{"formula": "Fe0.9754C0.0246 (polycrystal, for Fe, 1273 to 1573 K)", "source": "experimental", "activation energy of diffusion [kcal/mol]": 54}